Values from experiment

Measurements on CaTi0.90Fe0.10O2.95 (octahedral site, for Fe, 295 K) yield a quadrupole splitting of 0.58 mm/s.
By experiment, one obtains for SrFe12O19 (M-type hexaferrite, 12k octahedral site, for Fe, 298 K) a quadrupole splitting of 0.41 mm/s.
By experiment, one obtains for SrFe9Cr3O19 (4f1 site, paramagnetic, for Fe, 800 K) a quadrupole splitting of 0.4 mm/s.
By experiment, one obtains for YSr2Cu2.7Fe0.3O7 (doublet II, square-pyramidal Cu(2) site; oxygen content nominal, for Fe, 298 K) a quadrupole splitting of 0.88 mm/s.
By experiment, one obtains for FeOOH (α, goethite, magnetically split spectrum, for Fe) a quadrupole splitting of 0.53 mm/s.
By experiment, one obtains for NiTiO3 (R-3, ilmenite, Fe2+ dopant in host, for Fe, 4.2 K) a quadrupole splitting of 0.24 mm/s.
Measurements on Fe2TiO5 (powder, pseudobrookite, orthorhombic, 4c site, prepared at 800 °C for 120 h, for Fe, 298 K) yield a quadrupole splitting of 0.53 mm/s.
By experiment, one obtains for Fe0.918C0.082 (martensite, Fe with third-neighbour C, virgin martensite, for Fe, 80 K) a quadrupole splitting of 0.03 mm/s.
By experiment, one obtains for SnO2 (for Sn, 298 K) a quadrupole splitting of 0.5 mm/s.
By experiment, one obtains for KAl3Si3O10(OH)2 (muscovite, Fe2+ impurity, cis octahedral site, for Fe, 298 K) a quadrupole splitting of 3 mm/s.
By experiment, one obtains for Bi0.475Dy0.025Pb0.5Fe0.75Nb0.25O3 (P4mm, ceramic, tetragonal perovskite, magnetically split sextet, subspectrum S1, for Fe, 77 K) a quadrupole splitting of 0.055 mm/s.
By experiment, one obtains for FeTiO3 (ilmenite, Fe2+, natural ilmenite in ore, for Fe) a quadrupole splitting of 0.66 mm/s.
Measurements on Fe2F5(H2O)2 (Fe3+ site, for Fe, 295 K) yield a quadrupole splitting of 0.65 mm/s.
By experiment, one obtains for Cu8.9Ag2Fe1.1Sb4S12.8 (tetrahedrite, three-coordinated Fe3+, for Fe, 298 K) a quadrupole splitting of 0.33 mm/s.
Measurements on SnO (for Sn) yield a quadrupole splitting of 1.5 mm/s.
Measurements on YFeO3 (magnetically ordered state, for Fe, 4.2 K) yield a quadrupole splitting of 0.08 mm/s.
By experiment, one obtains for Li2FeS2 (powder, tetrahedral Fe site 1, for Fe) a quadrupole splitting of 0.9 mm/s.
Measurements on FeOOH (β, doublet of 38.6% area, for Fe, 298 K) yield a quadrupole splitting of 0.88 mm/s.
By experiment, one obtains for Gd3Fe62B14 (subspectrum Fe3, site not assigned, magnetically split, for Fe, 300 K) a quadrupole splitting of 0.02 mm/s.
By experiment, one obtains for PrCo3FeB (2c site, for Fe, 298 K) a quadrupole splitting of 1.2 mm/s.
Measurements on Fe3Si2O5(OH)4 (greenalite, Fe2+, for Fe, 298 K) yield a quadrupole splitting of 2.8 mm/s.
Measurements on CaFe3Si2O8(OH) (ilvaite, delocalised Fe2+-Fe3+ at A sites, for Fe, 425 K) yield a quadrupole splitting of 1.4 mm/s.
Measurements on Li3.59Ti2.83Fe0.13O7 (Pnma, ramsdellite, octahedral Fe(II), 20% subspectrum; electrochemically lithiated, for Fe) yield a quadrupole splitting of 2.1 mm/s.
By experiment, one obtains for FeOOH (feroxyhite (δ'), magnetically split, smaller-field sextet, for Fe, 4.2 K) a quadrupole splitting of 0.07 mm/s.
Measurements on Al2Te3 (for Te, 78 K) yield a quadrupole splitting of 4.2 mm/s.
By experiment, one obtains for YBa4Cu2.95Fe0.05O8.5 (1-4-3, doublet C; vacuum-annealed at 700 C, oxygen content nominal, for Fe, 298 K) a quadrupole splitting of 1.3 mm/s.
Measurements on Sm5Fe2B6 (Fe1 6c site, for Fe, 80 K) yield a quadrupole splitting of 0.88 mm/s.
Measurements on Na2Fe5Si8O22(OH)2 (riebeckite, Fe2+ at M3 site, for Fe, 298 K) yield a quadrupole splitting of 2.3 mm/s.
By experiment, one obtains for ZnS (P63mc, wurtzite, Fe2+ impurity in ZnS, for Fe, 80 K) a quadrupole splitting of 2 mm/s.
Measurements on ZnFe2O4 (ceramic, quenched from 1000 C, for Fe, 298 K) yield a quadrupole splitting of 0.32 mm/s.
Measurements on CaTi0.9Fe0.1SiO5 (titanite, octahedral Fe3+, 55% of area, for Fe, 298 K) yield a quadrupole splitting of 0.96 mm/s.
Measurements on NaSnF3 (for Sn) yield a quadrupole splitting of 1.8 mm/s.